compound	unit cell (lab-measured)
Y6Si2.5S14 (Dy6Ge2.5S14 type)	a = 9.75 Å, c = 5.7 Å
Li2CdGeS4 (orthorhombic)	a = 7.74 Å, b = 6.85 Å, c = 6.37 Å